Values from experiment

compound & method & extinction coefficient \\
\hline
Pt (film, at 480 nm) & experiment & 2.5 \\
TiN0.8C0.2 (at 400 nm) & experiment & 1.35 \\
CdTe (at 619.9 nm) & experiment & 0.35 \\
C (film, at 633 nm, diamond-like carbon) & experiment & 0.71 \\
Ge4Sb2Te7 (amorphous, film, at 405 nm, 298 K) & experiment & 1.9 \\
Cr (at 365 nm) & experiment & 3.24 \\
Si (Fd-3m, at 620 nm, diamond cubic) & experiment & 0.022 \\
Fe (at 488 nm) & experiment & 3.37 \\
NbSi2 (P6222, at 400 nm, C40, in the basal plane) & experiment & 3.06 \\
Rh (film, at 1500 nm, indicative, varies with preparation) & experiment & 10.031 \\
Au (film, at 200 nm) & experiment & 1.215 \\
Ni (film, at 2.362 nm) & experiment & 0.00073 \\